PdH0.71 (β, fcc, above 250 K, for H) | lab-measured | activation energy of diffusion 210 meV
LaNi5H6 (β, for H, 280 to 400 K) | lab-measured | activation energy of diffusion 275 meV
Mg2NiH3.85 (β, for H, 210 to 460 K) | lab-measured | activation energy of diffusion 534 meV
Ti2FeO0.45H1.44 (Fd-3m, E93, for H, 200 to 290 K) | lab-measured | activation energy of diffusion 112 meV
Nb (Im-3m, bcc, dilute concentration, for D) | lab-measured | activation energy of diffusion 127 meV